Measured properties

Fe3O4 (Fd-3m, spinel, against alpha-Fe at RT; A-site Fe3+, surface layers of bulk sample, for Fe) | measured | isomer shift 0.27 mm/s
GdIr2 (against V(Os) source, for Ir) | measured | isomer shift 0.87 mm/s
ZnTe (relative to I-125 in Cu source, for Te) | measured | isomer shift 0.1 mm/s
Eu (against Eu2O3, for Eu, 100 K) | measured | isomer shift -8.7 mm/s